Laboratory data

- RbF (Fm-3m, NaCl structure, adiabatic, 298 K): elastic constant C12 (lab-measured) 13.95 GPa
- CdSe (hexagonal, constant electric field): elastic constant C12 (lab-measured) 45.2 GPa
- CuBr: elastic constant C12 (lab-measured) 34.9 GPa
- MgSiO3 (perovskite, adiabatic, 298 K): elastic constant C12 (lab-measured) 144 GPa
- ZnO (zincite, 298 K): elastic constant C12 (lab-measured) 120 GPa
- CsBr (adiabatic, 77 K): elastic constant C12 (lab-measured) 10.19 GPa
- GaAs (constant electric field): elastic constant C12 (lab-measured) 53.8 GPa
- Mg (hexagonal, 298 K): elastic constant C12 (lab-measured) 25.7 GPa
- YbAs (Fm-3m, NaCl structure): elastic constant C12 (lab-measured) 147.8 GPa
- GaSb (cubic): elastic constant C12 (lab-measured) 40.3 GPa
- LiTaO3 (trigonal, 293 K): elastic constant C12 (lab-measured) 52.3 GPa
- LiI (298 K): elastic constant C12 (lab-measured) 14 GPa
- Cu (Fm-3m, fcc, 298 K): elastic constant C12 (lab-measured) 123 GPa
- PbTe: elastic constant C12 (lab-measured) 8.1 GPa
- C (Fd-3m, diamond, 250.2 K): elastic constant C12 (lab-measured) 124.7 GPa
- FeAl2O4 (Fd-3m, hercynite, spinel, 298 K): elastic constant C12 (lab-measured) 182.5 GPa
- BP (cubic, 298 K): elastic constant C12 (lab-measured) 100 GPa
- Si: elastic constant C12 (lab-measured) 63 GPa
- NH4Br (solid, 293 K): elastic constant C12 (lab-measured) 9.1 GPa
- AgMg (beta', 200 K): elastic constant C12 (lab-measured) 57.65 GPa
- KAl0.865Cr0.135(SO4)2(H2O)12 (298 K): elastic constant C12 (lab-measured) 10.5 GPa
- Be (P63/mmc, hcp α, 99.1% pure, 573 K): elastic constant C12 (lab-measured) 14.6 GPa
- TmTe (Fm-3m): elastic constant C12 (lab-measured) 6 GPa
- Al2O3 (trigonal, 300 K): elastic constant C12 (lab-measured) 163.97 GPa
- Mg3Al2Si3O12 (Ia-3d, pyrope, garnet, 298 K): elastic constant C12 (lab-measured) 117 GPa
- NiSO4(H2O)6 (tetragonal): elastic constant C12 (lab-measured) 23.1 GPa
- NaNO3 (R-3c, nitratine, 298 K): elastic constant C12 (lab-measured) 18.9 GPa
- Lu (P63/mmc, hcp, adiabatic, 300 K): elastic constant C12 (lab-measured) 32 GPa
- Cu: elastic constant C12 (lab-measured) 124.94 GPa
- Ga2O3 (β, 298 K): elastic constant C12 (lab-measured) 130 GPa
- Gd3Ga5O12 (garnet, 293 K): elastic constant C12 (lab-measured) 116.01 GPa
- SiO2 (quartz, 293 K): elastic constant C12 (lab-measured) 7 GPa